composition, source, saturation moment per atom [μB]
Pr2Co5Fe12 (293 K), experimental, 1.72
"ErFe10V2 (I4/mmm, ThMn12 type, 293 K)", experimental, 0.815
"ErFe4B (amorphous, amorphous ribbon)", experimental, 0.817
Cu2MnAl, experimental, 0.9
"CdTi0.2Cr1.8S4 (Fd-3m, spinel)", experimental, 0.751
UGaNi (along c), experimental, 0.433
"Sn0.95Fe0.05O2 (P42/mnm, ceramic, rutile, room temperature, printed per Fe, 298 K)", experimental, 0.0158
Ni (bulk), experimental, 0.56
BaFe12O19 (hexaferrite), experimental, 0.622
Co2VGa (Heusler), experimental, 0.525
MnV2O4 (spinel), experimental, 0.3
CrO2, experimental, 0.677